Bi2Te3 (polycrystal, 6.9e+19 carriers per cm³, n-type, 48.0 wt% Te, 293 K) was studied experimentally, and its electron mobility equals 138 cm²/(V s). As measured, GaN (film, 2e+19 carriers per cm³, Si-doped n-type, degenerate, Hall, 300 K) is found to have an electron mobility of 135 cm²/(V s). As measured, Ga0.5In0.5Sb (polycrystal, 5.7e+18 carriers per cm³, Te-doped, 300 K) is found to have an electron mobility of 3310 cm²/(V s). As measured, Sm0.1Co4Sb12 (1.3e+20 carriers per cm³, filled skutterudite, nominal filling, 2.6% void occupancy found) is found to have an electron mobility of 8.6 cm²/(V s). In2O3 (film, 3.7e+20 carriers per cm³, Ge-doped, 6 at.%, Hall) was studied experimentally, and its electron mobility equals 34 cm²/(V s). As measured, Sn (Fd-3m, α, approximate) is found to have an electron mobility of 1600 cm²/(V s). C (Fd-3m, film, diamond, P-doped, 3e18 cm-3 phosphorus, Hall, 300 K) was studied experimentally, and its electron mobility equals 180 cm²/(V s). As measured, GaAs (2.1e+18 carriers per cm³, n-type, Si-doped, compensation 0.47, Hall, 110 K) is found to have an electron mobility of 1410 cm²/(V s). InP (F-43m, zincblende, approximate, doping below 1e15 cm-3, 300 K) was studied experimentally, and its electron mobility equals 5000 cm²/(V s). As measured, PbSe (purest material, drift, 300 K) is found to have an electron mobility of 1000 cm²/(V s). SiC (film, 6e+13 carriers per cm³, 4H, n-type epilayer, in the basal plane, 298 K) was studied experimentally, and its electron mobility equals 851 cm²/(V s). PbTe (Fm-3m, rock salt, intrinsic, 300 K) was studied experimentally, and its electron mobility equals 1730 cm²/(V s). As measured, Ge (high purity, 300 K) is found to have an electron mobility of 3900 cm²/(V s). As measured, CdTe (maximum reported, 298 K) is found to have an electron mobility of 1000 cm²/(V s). As measured, InAs (F-43m, zinc blende, intrinsic or lightly doped, 300 K) is found to have an electron mobility of 33000 cm²/(V s). As measured, InN (P63mc, film, 6e+18 carriers per cm³, wurtzite, n-type, 670 nm a-plane film, includes surface accumulation layer, Hall) is found to have an electron mobility of 270 cm²/(V s). InP (F-43m, zincblende, low doping, 298 K) was studied experimentally, and its electron mobility equals 4600 cm²/(V s). As measured, InP (298 K) is found to have an electron mobility of 5000 cm²/(V s). As measured, CdS (α, 298 K) is found to have an electron mobility of 210 cm²/(V s). CdAs2 (tetragonal, along a, 300 K) was studied experimentally, and its electron mobility equals 100 cm²/(V s). Bi12SiO20 (drift, 298 K) was studied experimentally, and its electron mobility equals 3.4 cm²/(V s). As measured, ZnO (film, 3.1e+18 carriers per cm³, n-type, PLD film on sapphire, deposited at 500 C, in the basal plane, Hall, 300 K) is found to have an electron mobility of 20.1 cm²/(V s). As measured, AgBr (Fm-3m, NaCl type, intrinsic or lightly doped, 300 K) is found to have an electron mobility of 60 cm²/(V s). SiC (α, pure material, phonon-limited, 300 K) was studied experimentally, and its electron mobility equals 400 cm²/(V s).